Experimental results

CePt3Si (CePt3B type) by measurement -> Néel temperature 2.2 K
CrSe (P63/mmc, NiAs type) by measurement -> Néel temperature 279 K
Cr0.964Fe0.029Sn0.007 (annealed) by measurement -> Néel temperature 333 K
Ce (P63/mmc, polycrystal, β (dhcp)) by measurement -> Néel temperature 12.7 K
TbCo2B2 by measurement -> Néel temperature 19 K
Co3B2O6 (Pnnm, polycrystal, kotoite, susceptibility maximum) by measurement -> Néel temperature 30 K
CaMn2O4 (Pbcm, orthorhombic) by measurement -> Néel temperature 225 K
LaMnAsO (P4/nmm, ZrCuSiAs type) by measurement -> Néel temperature 360 K
Dy (helical below this temperature) by measurement -> Néel temperature 179 K
CoO (CoO(I)) by measurement -> Néel temperature 288 K
LaFeAsO0.97F0.03 by measurement -> Néel temperature 58 K
CsMnI3 by measurement -> Néel temperature 11.1 K
MnSc2S4 (Fd-3m, spinel, to incommensurate order; commensurate below 1.9 K) by measurement -> Néel temperature 2.3 K
PbFe0.5Ta0.5O3 (perovskite, approximate) by measurement -> Néel temperature 150 K
LiMn2O4 (zigzag-chain Mn2O4 type (non-spinel), bulk magnetic transition, highly disordered AF order) by measurement -> Néel temperature 44 K
FeTe (tetragonal) by measurement -> Néel temperature 70 K
Tm2O2SO4 (powder) by measurement -> Néel temperature 1.76 K
ZnFe2O4 (normal spinel) by measurement -> Néel temperature 10 K
GdCu2Si2 (I4/mmm, ThCr2Si2 type) by measurement -> Néel temperature 14.2 K
EuRh2Ge2 by measurement -> Néel temperature 14 K
(NH4)Fe3(SO4)2(OH)6 (R-3m, jarosite, upper of two transitions) by measurement -> Néel temperature 61.7 K
ErIr2Si2 by measurement -> Néel temperature 10 K
CoAl2O4 by measurement -> Néel temperature 6.5 K
Nd (dhcp, hexagonal sites order, modulated structure) by measurement -> Néel temperature 19 K
BaFe2As2 by measurement -> Néel temperature 136 K
PrFe4Sb12 (Im-3, filled skutterudite) by measurement -> Néel temperature 4.6 K
Fe2O3 (R-3c, hematite, approximate) by measurement -> Néel temperature 960 K
Nd0.5Sr0.5MnO3 (Pnma, polycrystal, orthorhombic perovskite, ferromagnetic at higher temperature, below 263 K) by measurement -> Néel temperature 115 K
GdTe by measurement -> Néel temperature 80 K
Cr (Im-3m, bcc) by measurement -> Néel temperature 312 K
Cu0.90V2O5 (Cm, ε, monoclinic, approximate) by measurement -> Néel temperature 125 K
YbFe6Ge6 by measurement -> Néel temperature 475 K